Laboratory data

composition	Curie temperature (measured) [°C]
Fe5Co70Si15B10 (amorphous)	430